Experimental results

NbN (Fm-3m, B1) by measurement -> superconducting temperature 15.7 K
TiN (Fm-3m, rock salt) by measurement -> superconducting temperature 4.2 K
SrPd2Sb2 (P4/nmm, polycrystal, CaBe2Ge2 type, low-temperature superconducting phase (LSP), bulk transition) by measurement -> superconducting temperature 1.2 K
CuS (B18) by measurement -> superconducting temperature 1.62 K
Al (crystalline state) by measurement -> superconducting temperature 1.19 K
Li (ambient pressure) by measurement -> superconducting temperature 0.0004 K
NbC by measurement -> superconducting temperature 10.1 K
CdHg (I4/mmm, In type) by measurement -> superconducting temperature 1.77 K
NbO (cubic) by measurement -> superconducting temperature 1.5 K
Zr0.85Y0.15P1.25Se0.75 (P4/nmm, polycrystal, PbFCl type, onset, nominal composition) by measurement -> superconducting temperature 6.4 K
Nb2SC (Tm2SC type) by measurement -> superconducting temperature 5 K
Pb by measurement -> superconducting temperature 7.21 K
Ga (II′, metastable, after pressure of at least 35 kbar removed) by measurement -> superconducting temperature 7.5 K
MoWC2 (polycrystal, hexagonal) by measurement -> superconducting temperature 6.8 K
Tl2Ba2CaCu2O8 (polycrystal, Tl-2212) by measurement -> superconducting temperature 99 K
Nb3Ge (Pm-3n, A15, before neutron irradiation) by measurement -> superconducting temperature 20.3 K
Gd0.2PbMo6S8 (Chevrel) by measurement -> superconducting temperature 14 K
YBa2Cu3O6.91 (Pmmm, orthorhombic, approximate) by measurement -> superconducting temperature 90 K
Bi2Sr2Ca3Cu4O12 (film, highest Tc, O12+delta) by measurement -> superconducting temperature 47 K
Nb0.2Ta0.2Ti0.2Zr0.2Fe0.2 (bcc) by measurement -> superconducting temperature 6.9 K
Nd1.85Ce0.15CuO4 (oxygen-reduced crystal) by measurement -> superconducting temperature 25 K
Tl2Ba2Ca2Cu3O10 (Tl-2223, annealed in vacuum-sealed quartz tube) by measurement -> superconducting temperature 127 K
Li2Pt3B (polycrystal, transition midpoint) by measurement -> superconducting temperature 3.07 K
TaC (Fm-3m, NaCl type) by measurement -> superconducting temperature 9.5 K
PbMo6S8 (film, sputtered on sapphire, annealed) by measurement -> superconducting temperature 14 K
Ti0.4V0.6 (Im-3m, bcc) by measurement -> superconducting temperature 7.3 K
TlBa2Ca2Cu3O9 (Tl1223) by measurement -> superconducting temperature 110 K
YBa2Cu3O7 (film, orthorhombic, resistive transition, zero resistance at 82 K, on Si3N4/MgO) by measurement -> superconducting temperature 87 K
Bi2Sr2CaCu2O8 (Bi2212, optimally doped, onset, oxygen content 8+delta) by measurement -> superconducting temperature 90 K
Nb3S4 (P63/m) by measurement -> superconducting temperature 4 K
TlBa2Ca3Cu4O11 (Tl-1234, nominal formula) by measurement -> superconducting temperature 118 K
YBa2Cu3O6.7 (approximate, plateau value) by measurement -> superconducting temperature 60 K